GaSb (cubic (Td), light holes) was studied experimentally, and its hole mass equals 0.05 m_e. As measured, InSb (F-43m, zincblende, averaged, light holes) is found to have a hole mass of 0.016 m_e. Ge (heavy holes) was studied experimentally, and its hole mass equals 0.377 m_e. Si (density-of-states, light holes) was studied experimentally, and its hole mass equals 0.154 m_e. InSb (F-43m, zincblende, light holes) was studied experimentally, and its hole mass equals 0.0158 m_e. Si (Fd-3m, diamond, density-of-states average) was studied experimentally, and its hole mass equals 0.55 m_e. As measured, ZnSe (heavy holes) is found to have a hole mass of 0.8 m_e. As measured, CuI (from emission band temperature shift) is found to have a hole mass of 2.4 m_e. As measured, InSb (F-43m, zincblende, density-of-states, 298 K) is found to have a hole mass of 0.45 m_e. InP (F-43m, zincblende, heavy holes) was studied experimentally, and its hole mass equals 0.4 m_e. As measured, SnS (orthorhombic, in the basal plane) is found to have a hole mass of 0.2 m_e. As measured, Sn (Fd-3m, α, heavy holes) is found to have a hole mass of 0.2 m_e. GaN (hexagonal, 300 K) was studied experimentally, and its hole mass equals 0.54 m_e. As measured, CdSnAs2 (approximate value) is found to have a hole mass of 0.1 m_e. InAs (approximate) was studied experimentally, and its hole mass equals 0.33 m_e. As measured, Ge (field along [110], light holes, 1 K) is found to have a hole mass of 0.04236 m_e. As measured, InSb (5.1e+19 carriers per cm³, optical effective mass, p-type) is found to have a hole mass of 0.23 m_e. As measured, PbS (Fm-3m, rock salt, L valley, transverse, 4.2 K) is found to have a hole mass of 0.075 m_e. As measured, InP (300 K) is found to have a hole mass of 0.56 m_e. As measured, SiC (F-43m, 3C) is found to have a hole mass of 0.45 m_e. CdTe (F-43m, sphalerite, along [110], heavy holes) was studied experimentally, and its hole mass equals 0.81 m_e. As measured, GaN (P63mc, wurtzite, transport (conductivity) mass, 298 K) is found to have a hole mass of 0.8 m_e.